Laboratory data

compound	bond length (measured) [Å]
ZrF4 (for Zr-F)	2.1
Hg2Cl2 (β, tetragonal, for Hg-Cl)	2.36
Na3As (P63/mmc, Na3As type, three in-plane neighbours, for Na-As)	2.93
Gd2Cl2C2 (for C-C)	1.35
TaSe2 (CdX2 type (layered), for Ta-Se)	2.59
Ba3(P3O9)2(H2O)6 (mean over all PO4 tetrahedra, for P-O)	1.547
CaCu1.75P2 (I4/mmm, ThCr2Si2 type, for Ca-P)	3.05
Si (Si-III (gamma), cubic, metastable, after pressure release; 3 of 4 neighbours, for Si-Si)	2.392
NbSe3 (P21/m, NbSe3 type, monoclinic, Nb II-Se(5), prism base, for Nb-Se)	2.668
LaBa2Cu2NbO8 (in-plane, approximate, for Cu-O)	1.99
Ba (for Ba-Ba)	4.346
KH2PO4 (shorter of two K-O distances, for K-O, 298 K)	2.819